Measurements on CaO (294 to 811 K) yield a linear thermal expansion coefficient of 12.6 10⁻⁶/K. By experiment, one obtains for Zn (polycrystal, textured rolled sheet, 0.65 mm thick, along rolling direction, 303 to 323 K) a linear thermal expansion coefficient of 21 10⁻⁶/K. Measurements on Fe2SiO4 (olivine, mean over high-temperature range, along b) yield a linear thermal expansion coefficient of 9.5 10⁻⁶/K. By experiment, one obtains for In2O3 (300 to 1273 K) a linear thermal expansion coefficient of 7.2 10⁻⁶/K. Measurements on C (graphite, 2000 K) yield a linear thermal expansion coefficient of 11.5 10⁻⁶/K. Measurements on BaTiO3 (tetragonal, along c) yield a linear thermal expansion coefficient of -9.07 10⁻⁶/K. By experiment, one obtains for Si (cubic, 298 to 1073 K) a linear thermal expansion coefficient of 3.59 10⁻⁶/K. By experiment, one obtains for Mo (Im-3m, bcc, 298 K) a linear thermal expansion coefficient of 5.4 10⁻⁶/K. Measurements on SiC (ceramic, ceramic of density 2.9 g/cm3) yield a linear thermal expansion coefficient of 4.9 10⁻⁶/K. By experiment, one obtains for C (polycrystal, graphite, pyrolytic graphite, highly oriented, processed below 2500 C, in the basal plane, 533 K) a linear thermal expansion coefficient of 0.36 10⁻⁶/K. Measurements on Ti2AlC (211 MAX phase, along a) yield a linear thermal expansion coefficient of 7.1 10⁻⁶/K. By experiment, one obtains for ZrSi2 (rhombic) a linear thermal expansion coefficient of 8.6 10⁻⁶/K. Measurements on ZnO (along a, 300 K) yield a linear thermal expansion coefficient of 4.75 10⁻⁶/K. By experiment, one obtains for Bi (R-3m, rhombohedral) a linear thermal expansion coefficient of 13.45 10⁻⁶/K. By experiment, one obtains for Ce0.9Gd0.1O2 (ceramic, oxygen-deficient, O2-delta, 773 K) a linear thermal expansion coefficient of 12.4 10⁻⁶/K. Measurements on Hf (hcp, 273 to 1273 K) yield a linear thermal expansion coefficient of 5.9 10⁻⁶/K.